Researchers measured Ga0.51In0.49P (disordered GaInP, with GaAs, 298 K) and found that its size of the valence band offset is 0.24 eV.